{"formula": "InP (2.7e+18 carriers per cm³, n-type, S-doped, 300 K)", "source": "measured", "electron mobility [cm²/(V s)]": 1470}
{"formula": "Nd3S4 (298 K)", "source": "measured", "electron mobility [cm²/(V s)]": 3.2}
{"formula": "ZnO (film, 1.1e+19 carriers per cm³, undoped, PLD at 40 Pa O2, annealed at 300 C)", "source": "measured", "electron mobility [cm²/(V s)]": 91}
{"formula": "GaP (relatively pure samples, Hall, 300 K)", "source": "measured", "electron mobility [cm²/(V s)]": 189}
{"formula": "GaN (film, 1e+17 carriers per cm³, unintentionally doped n-type, ECR-MBE film on basal-plane sapphire)", "source": "measured", "electron mobility [cm²/(V s)]": 100}
{"formula": "HgS (cinnabar, natural crystal, maximum value, in the basal plane, 300 K)", "source": "measured", "electron mobility [cm²/(V s)]": 10}
{"formula": "HgIn2S4", "source": "measured", "electron mobility [cm²/(V s)]": 2}
{"formula": "PbS (Fm-3m, NaCl type)", "source": "measured", "electron mobility [cm²/(V s)]": 500}
{"formula": "ZnO (film, 2.1e+19 carriers per cm³, n-type, Li-implanted at 50 keV, unannealed, Hall, 298 K)", "source": "measured", "electron mobility [cm²/(V s)]": 7.2}
{"formula": "SrSnO3 (film, Ta-doped, pulsed laser deposited)", "source": "measured", "electron mobility [cm²/(V s)]": 18}
{"formula": "BaSnO3 (Pm-3m, cubic perovskite, La-doped, Hall, 298 K)", "source": "measured", "electron mobility [cm²/(V s)]": 320}
{"formula": "C (Fd-3m, diamond, natural diamond)", "source": "measured", "electron mobility [cm²/(V s)]": 2200}
{"formula": "InSb (3.2e+13 carriers per cm³, n-type, compensated, 77 K)", "source": "measured", "electron mobility [cm²/(V s)]": 380000}
{"formula": "GaAs (5.1e+18 carriers per cm³, n-type, Te-doped, Hall, 300 K)", "source": "measured", "electron mobility [cm²/(V s)]": 1790}
{"formula": "Ga (Hall mobility, conductivity times Hall coefficient, Hall)", "source": "measured", "electron mobility [cm²/(V s)]": 3.6}
{"formula": "Ge (bulk, maximum value)", "source": "measured", "electron mobility [cm²/(V s)]": 3900}
{"formula": "Pb0.91Sn0.09Te (2e+17 carriers per cm³, n-type, Hall, 4.2 K)", "source": "measured", "electron mobility [cm²/(V s)]": 610000}
{"formula": "GaAs (semi-insulating, Cr-doped, LEC-grown, 1.2e8 ohm cm, Hall, 300 K)", "source": "measured", "electron mobility [cm²/(V s)]": 5770}
{"formula": "BaTiO3 (reduced, KF flux grown, Hall, 298 K)", "source": "measured", "electron mobility [cm²/(V s)]": 2}
{"formula": "Ga0.75In0.25As (film, single-crystal epitaxial film, n = 1e15 to 1e16 cm-3, 300 K)", "source": "measured", "electron mobility [cm²/(V s)]": 4000}
{"formula": "InP (film, MOVPE layer grown on ZnSe-coated Si, 300 K)", "source": "measured", "electron mobility [cm²/(V s)]": 3100}
{"formula": "ZnO (film, 5e+20 carriers per cm³, Ga-doped, 3 wt% Ga2O3, higher oxygen pressure)", "source": "measured", "electron mobility [cm²/(V s)]": 29}
{"formula": "Ga0.47In0.53As (film, 3.5e+14 carriers per cm³, liquid-phase epitaxy, 77 K)", "source": "measured", "electron mobility [cm²/(V s)]": 77000}
{"formula": "ZnO (P63mc, wurtzite, low carrier density, Hall, 300 K)", "source": "measured", "electron mobility [cm²/(V s)]": 125}